## K2S2O8 (triclinic, anisotropic crystal)
Lab-measured results
refractive index: 1.5